Reported measurements

composition, source, refractive index
In0.65Ga0.35As0.79P0.21, measured, 3.54
"Cs2Zn(SO4)2(H2O)6 (at 656 nm, least principal value)", measured, 1.4998
"CaZn2(PO4)2(H2O)2 (Pmma, at 589 nm, scholzite, least principal value)", measured, 1.581
"Ba(OH)2(H2O)8 (C2/c, at 589 nm, monoclinic, middle principal value)", measured, 1.5017
"Al4Fe3(OH)6(PO4)4(H2O)2 (at 589 nm, greatest principal value)", measured, 1.66
CdTe, measured, 2.6
"Pb2Al4(CO3)4(OH)8(H2O)3 (at 589 nm, dundasite, approximate value, least principal value)", measured, 1.6
"Fe2SiO4 (at 589 nm, fayalite, single value)", measured, 1.86